Experimental results

SiC (alpha) | experimental | thermal conductivity 330 W/(m K)
TiO2 (P42/mnm, ceramic, rutile, 1273 K) | experimental | thermal conductivity 3.3 W/(m K)